Measured properties

Experiment gives NaCl (Fm-3m, rock salt, 300 K) a heat capacity of 50.56 J/(mol K).